Values from experiment

[measured] CdS (powder, hexagonal, 3d5/2, for Cd): core-level binding energy = 404.7 eV
[measured] Ga (2s, for Ga): core-level binding energy = 1299 eV
[measured] NaCl (1s, relative to vacuum level, for Na): core-level binding energy = 1076.6 eV
[measured] Nb (3p1/2, for Nb): core-level binding energy = 376.1 eV
[measured] TeO2 (film, 3d5/2, surface oxide on ZnTe film, for Te, 298 K): core-level binding energy = 576.9 eV
[measured] U (4p3/2, relative to Fermi level, for U): core-level binding energy = 1045 eV
[measured] Pr (4d, multiplet-split, for Pr): core-level binding energy = 115.1 eV
[measured] KNCSe (3p1/2, for Se): core-level binding energy = 165.1 eV
[measured] Nd (4d, for Nd): core-level binding energy = 118 eV
[measured] V2O5 (powder, V 2p3/2, V5+ component, for V): core-level binding energy = 517.6 eV
[measured] In (3d5/2, for In): core-level binding energy = 443 eV
[measured] BaCO3 (powder, 1s, for C): core-level binding energy = 289.1 eV
[measured] AlN (Al 2p, for Al): core-level binding energy = 74.6 eV
[measured] Li (Li 1s, metal, for Li): core-level binding energy = 54.7 eV
[measured] Cu (3p, for Cu): core-level binding energy = 74 eV
[measured] FeS (film, 2p1/2, component in mixed corrosion film on steel, for S): core-level binding energy = 163.02 eV
[measured] Na2Se (Se 3p3/2, surface partly oxidised, for Se): core-level binding energy = 158.4 eV
[measured] CrO3 (powder, 2p3/2, C 1s at 285 eV, for Cr): core-level binding energy = 579.7 eV
[measured] Cu2ZnSnS4 (powder, 2p3/2, ball-milled powder, for Cu): core-level binding energy = 931.6 eV
[measured] BaCO3 (5s, C1s at 285.0 eV, for Ba): core-level binding energy = 29 eV
[measured] TiO2 (Ti 2p3/2, for Ti): core-level binding energy = 458.9 eV
[measured] NdBa0.5Sr0.5Co1.8Cu0.2O5 (P4/mmm, tetragonal double perovskite, 2p3/2, Cu2+ component, oxygen content 5+delta, for Cu): core-level binding energy = 934.5 eV
[measured] Gd (5s, multiplet split, for Gd): core-level binding energy = 43.5 eV
[measured] FeS2 (Pa-3, pyrite, 2p3/2, FeS2 component of bio-oxidized surface, C 1s at 284.6 eV, for Fe): core-level binding energy = 707 eV
[measured] SiO2 (quartz, 2p, for Si, 298 K): core-level binding energy = 103.9 eV
[measured] Si (2p, bulk substrate, for Si): core-level binding energy = 99.5 eV
[measured] Cu2O (film, cuprite, 2p1/2, in TiO2/Cu2O composite film on wood, for Cu): core-level binding energy = 952.6 eV
[measured] H2PtCl6 (4d5/2, referenced to C 1s = 284.6 eV, for Pt): core-level binding energy = 317.5 eV
[measured] Mg2Cu (1s, for Mg): core-level binding energy = 1302.6 eV
[measured] SiC ((0001) face, 6H, C 1s, one of two fitted components (bulk and near-surface carbon, not assigned), for C): core-level binding energy = 283.41 eV
[measured] Na2SO3 (Na 1s, for Na): core-level binding energy = 1071.1 eV
[measured] La0.7Ca0.3MnO3 (2p3/2, Mn4+ component, for Mn): core-level binding energy = 641.8 eV